Experimental results

NiFe2O4 (spinel, 77 K) by measurement -> magnetic anisotropy constant -0.0087 MJ/m³
Co (film, fcc, K1, cubic; thick film (~1000 A) on Cu, 0 K) by measurement -> magnetic anisotropy constant -0.057 MJ/m³
Ni0.5Zn0.5Fe2O4 (Fd-3m, spinel) by measurement -> magnetic anisotropy constant -0.0028 MJ/m³
LaCo5 (P6/mmm, CaCu5 type) by measurement -> magnetic anisotropy constant 6.3 MJ/m³
Fe0.45Ni0.10Pt0.45 (P4/mmm, film, L1_0, 298 K) by measurement -> magnetic anisotropy constant 4 MJ/m³
Fe0.5Co0.1Ni0.4 (473 K) by measurement -> magnetic anisotropy constant 0.0019 MJ/m³
Co (Fm-3m, fcc, K1, 973 K) by measurement -> magnetic anisotropy constant -0.006 MJ/m³
Y2Fe17 (P63/mmc, Th2Ni17 type) by measurement -> magnetic anisotropy constant -0.4 MJ/m³
CuFe2O4 (cubic ferrite, 293 K) by measurement -> magnetic anisotropy constant -0.006 MJ/m³
Co0.81Cr0.19 (P63/mmc, film, hcp, K1, sputtered, 982 nm thick, on Si, 298 K) by measurement -> magnetic anisotropy constant 0.086 MJ/m³
MnFe2O4 (spinel, depends on degree of inversion) by measurement -> magnetic anisotropy constant -0.004 MJ/m³
BaFe12O19 (P63/mmc, magnetoplumbite, easy axis along c) by measurement -> magnetic anisotropy constant 0.32 MJ/m³
Ni3Fe (K1, atomically ordered) by measurement -> magnetic anisotropy constant -0.0025 MJ/m³
Sr2FeMoO6 (P4/mmm, double perovskite) by measurement -> magnetic anisotropy constant 0.028 MJ/m³
FeNi (cubic, K1, ordered, 50% Ni, 298 K) by measurement -> magnetic anisotropy constant 0.0005 MJ/m³
Fe0.105Co0.397Ni0.498 (K1, 298 K) by measurement -> magnetic anisotropy constant -0.007 MJ/m³
FePt (P4/mmm, L1_0, 298 K) by measurement -> magnetic anisotropy constant 6.6 MJ/m³
Co0.65Ni0.35 (K1, 293 K) by measurement -> magnetic anisotropy constant -0.026 MJ/m³
Fe0.65Co0.35 (298 K) by measurement -> magnetic anisotropy constant 0.018 MJ/m³
Mn0.53Mg0.75Co0.023Fe1.71O3.98 (88 K) by measurement -> magnetic anisotropy constant 0.019 MJ/m³
BaFe12O19 (P63/mmc, film, M-type hexaferrite (magnetoplumbite), uniaxial Ku, DC diode sputtered film) by measurement -> magnetic anisotropy constant 0.17 MJ/m³
Mg0.75Fe2.25O4 (298 K) by measurement -> magnetic anisotropy constant -0.0048 MJ/m³
Ni0.25Fe2.75O4 (88 K) by measurement -> magnetic anisotropy constant 0.014 MJ/m³
MgFe2O4 by measurement -> magnetic anisotropy constant -0.0025 MJ/m³
MgFe2O4 (polycrystal, spinel, K1, 293 K) by measurement -> magnetic anisotropy constant -0.0024 MJ/m³
YCo5 (hexagonal, K1, 298 K) by measurement -> magnetic anisotropy constant 5.5 MJ/m³
Bi0.2Ca2.8Fe3.5V1.4Sc0.1O12 (garnet, 293 K) by measurement -> magnetic anisotropy constant -0.00011 MJ/m³
NiMnSb (F-43m, C1_b half-Heusler) by measurement -> magnetic anisotropy constant 0.013 MJ/m³
Mn0.19Ni0.17Fe2.64O4 (295 K) by measurement -> magnetic anisotropy constant -0.0059 MJ/m³
Eu2ErGa0.7Fe4.3O12 (film, garnet, induced uniaxial Ku, [111] oriented bubble film) by measurement -> magnetic anisotropy constant 0.0062 MJ/m³
Ni0.8Fe2.2O4 (cubic ferrite, 77 K) by measurement -> magnetic anisotropy constant -0.0042 MJ/m³
Fe2.9Ti0.1O4 (titanomagnetite, K1, 290 K) by measurement -> magnetic anisotropy constant -0.025 MJ/m³